| Material | Band gap (eV) |
|---|---|
| CdBr₂ | 4.5 |
| SbSBr | 2.22 |